Measured properties

compound	Young's modulus (lab-measured) [GPa]
ZrO2 (298 K)	220
Ti (polycrystal, commercial-purity titanium, grades 1 and 2, 477.6 K)	96.5